{"formula": "SmBa2Cu3O7 (nominal O7)", "source": "measured", "unit cell": "a = 3.855 Å"}
{"formula": "RbAg4I5 (cubic)", "source": "measured", "unit cell": "a = 11.2 Å"}
{"formula": "WSi2 (I4/mmm, tetragonal)", "source": "measured", "unit cell": "a = 3.21 Å, c = 7.829 Å"}
{"formula": "NiTi (martensite, monoclinic)", "source": "measured", "unit cell": "b = 4.108 Å, c = 4.646 Å"}
{"formula": "TlSr1.5La0.5CuO5 (P4/mmm, powder, 1021 type, oxygen content 5+delta)", "source": "measured", "unit cell": "a = 3.762 Å, c = 8.923 Å"}
{"formula": "FeN0.056 (tetragonal)", "source": "measured", "unit cell": "a = 2.859 Å, c = 3.016 Å"}
{"formula": "AgAuTe4 (sylvanite, P2/c setting)", "source": "measured", "unit cell": "c = 14.59 Å"}
{"formula": "AlN (P63mc, wurtzite)", "source": "measured", "unit cell": "a = 3.11 Å, c = 4.97 Å"}